formula & method & density [g/cm³] \\
\hline
Ti2TlC (P63/mmc, theoretical density from lattice parameters) & experiment & 8.63 \\
Cu6PbO2(SeO3)2Cl5 (allochalcoselite, calculated from X-ray cell) & experiment & 4.606 \\
Ru2B5 & experiment & 9.181 \\
Ni (polycrystal, commercial purity (N02200), 298 K) & experiment & 8.89 \\
AgI & experiment & 5.62 \\
Ca5(PO4)3Cl (chlorapatite) & experiment & 3.18 \\
K2CrO4 (Pnma, tarapacaite) & experiment & 2.735 \\
KNaFeSi4O10 (P-1, phenaxite) & experiment & 2.74 \\
Na2Al2Si3O10(H2O)2 (natrolite, specific gravity) & experiment & 2.25 \\
Al2O3 (fibre, 250 um diameter) & experiment & 4 \\
Ca2SiO4 (form I, monoclinic) & experiment & 3.27 \\
ZrSiO4 (tetragonal, 293 K) & experiment & 4.56 \\
Pb (typical engineering figure) & experiment & 11.35 \\
Sn3O2SO4 (orthorhombic, calculated from X-ray cell) & experiment & 4.51 \\
La (β, fcc) & experiment & 6.19 \\
UAs (face-centred cubic) & experiment & 10.77 \\
Pb & experiment & 11.273 \\
KO2 (tetragonal) & experiment & 2.16 \\
SnSe (orthorhombic) & experiment & 6.19 \\
MgSO4(H2O)4 (P21/c, starkeyite) & experiment & 2.009 \\
Ta4AlC3 (P63/mmc, α, theoretical density from lattice parameters) & experiment & 12.92 \\
ThGeS (powder, tetragonal, X-ray density) & experiment & 8.4 \\
HgIn2Se4 (tetragonal, calculated from lattice parameters) & experiment & 6.331 \\
CaAl2Si2O8 (anorthite, at STP) & experiment & 2.765 \\
Ca3Fe2(SiO4)3 (andradite, specific gravity, black natural gem) & experiment & 3.84 \\
Cu2Se (294 K) & experiment & 6.84 \\
CrF2 (298 K) & experiment & 3.79 \\
Xe (solid, solid at melting point) & experiment & 3.41 \\
MnS (α, 298 K) & experiment & 4.01 \\
Ca2Al2Si3O10(OH)2 (prehnite, printed as specific gravity) & experiment & 2.9 \\
ZrSiO4 (288 to 298 K) & experiment & 4.5 \\
MgSiO3 (enstatite, at STP) & experiment & 3.194 \\